Experimental results

Fe3Al2(SiO4)3 (almandine) was studied experimentally, and its shear modulus equals 95.4 GPa. As measured, Sr is found to have a shear modulus of 6.08 GPa. Ni (polycrystal, commercial purity, 99.4% Ni) was studied experimentally, and its shear modulus equals 75.8 GPa. As measured, MgAl2O4 (ceramic, dense, grain size 10 um, 298 K) is found to have a shear modulus of 112 GPa. As measured, Nb (annealed) is found to have a shear modulus of 38 GPa. As measured, Al (Voigt average of measured single-crystal constants, extrapolated to 0 K, 0 K) is found to have a shear modulus of 30.62 GPa. As measured, ZnS (ceramic, polycrystal average computed from measured single-crystal data, 293 K) is found to have a shear modulus of 33 GPa. PbS (polycrystal, cubic, polycrystal average from single-crystal data, 293 K) was studied experimentally, and its shear modulus equals 33 GPa. As measured, KCl (Fm-3m, rock salt, Hill average from single-crystal elastic constants, 295 K) is found to have a shear modulus of 9.5 GPa. Ba (Im-3m, bcc, annealed, 298 K) was studied experimentally, and its shear modulus equals 4.86 GPa. As measured, MgO (ceramic) is found to have a shear modulus of 110 GPa. Cu (torsion modulus, rod axis along given direction, along [100]) was studied experimentally, and its shear modulus equals 75.51 GPa.